Measured properties

SNBr0.4 (conductivity, approximate, brominated (SN)x, bromine content approximate, along b, 298 K) was studied experimentally, and its resistivity equals 25 μΩ cm.

Pt0.871Cr0.129 (3.8 wt% Cr alloy, 298 K) was studied experimentally, and its resistivity equals 65 μΩ cm.